Laboratory data

Rh by measurement -> Vickers hardness 1.246 GPa
SiC (ceramic, armour-grade tile, density 3.155 g/cm3) by measurement -> Vickers hardness 21.7 GPa
W ((001) face, bcc, Meyer hardness, 1.08 HV, load about 2 N) by measurement -> Vickers hardness 4.32 GPa
Pt0.95W0.05 (annealed) by measurement -> Vickers hardness 1.3 GPa
Cu9Al4 (polycrystal, γ, 49 N load) by measurement -> Vickers hardness 5.47 GPa
ZnS (F-43m, zincblende) by measurement -> Vickers hardness 1.7 GPa
NbN1.00 (Fm-3m, B1 (NaCl), 300 K) by measurement -> Vickers hardness 11 GPa
GaAs ((100) face, 50 g load) by measurement -> Vickers hardness 6.9 GPa
SiC (ceramic, 3.1 wt% Al2O3 additive, hot pressed 2200 C) by measurement -> Vickers hardness 23.2 GPa
SiC (ceramic, hot pressed with 2.5 wt% AlN, 0.5 wt% B4C, mixed 4H/6H, 1 kgf load) by measurement -> Vickers hardness 21 GPa
Al2O3 (R-3c, ceramic, dense, fine-grained) by measurement -> Vickers hardness 20 GPa
InP ((100) face, 50 g load) by measurement -> Vickers hardness 4.3 GPa
NaNO3 (R-3c, calcite structure, 50 g load) by measurement -> Vickers hardness 0.2 GPa
Sc0.1Ce0.01ZrO2 (Fm-3m, ceramic, cubic fluorite, 9.8 N load) by measurement -> Vickers hardness 14.02 GPa
ZrC (ceramic, about 98% dense, residual pores and carbon inclusions) by measurement -> Vickers hardness 17.5 GPa
GaAs ((100) face, 50 g load, doped) by measurement -> Vickers hardness 6.9 GPa
Ti2AlC0.69 (polycrystal, grain size about 6 um, 298 K) by measurement -> Vickers hardness 5.8 GPa
Ti2AlC (polycrystal, 211 MAX phase, 10 N load, about 50 um grains) by measurement -> Vickers hardness 2.8 GPa
Si5.8Al0.2O0.2N7.8 (ceramic, β-sialon, sintered with Y2O3 additive, about 98% dense, 298 K) by measurement -> Vickers hardness 17.7 GPa
Fe77Ga3P9.5C4B4Si2.5 (amorphous) by measurement -> Vickers hardness 8.7 GPa
Ce0.9Sm0.1O1.95 (ceramic, about 98% dense, 20 N load, glycine-fuel powder) by measurement -> Vickers hardness 7.94 GPa
Ti2AlC (polycrystal, 98.6% dense, spark plasma sintered) by measurement -> Vickers hardness 4.3 GPa
SiC (polycrystal) by measurement -> Vickers hardness 26.1 GPa
BN (F-43m, (001) face, cubic, 1.96 N load, corrected for indenter elastic deformation, along <110>) by measurement -> Vickers hardness 43.4 GPa
(ZrO2)0.906(Y2O3)0.094 ((100) face, cubic, 200 g load) by measurement -> Vickers hardness 16 GPa
GaAs ((111) face, undoped, load 50 gf, 298 K) by measurement -> Vickers hardness 7 GPa
Al2O3 (ceramic, 99.8% purity) by measurement -> Vickers hardness 15 GPa
TiN (ceramic, 293 K) by measurement -> Vickers hardness 20 GPa
KNO3 by measurement -> Vickers hardness 0.268 GPa
B by measurement -> Vickers hardness 26.46 GPa
Ti4AlN3 (polycrystal, less than 1 vol% TiN) by measurement -> Vickers hardness 2.5 GPa
(ZrO2)0.971(Y2O3)0.029 (ceramic, tetragonal, hot pressed, 99.7% dense) by measurement -> Vickers hardness 14.1 GPa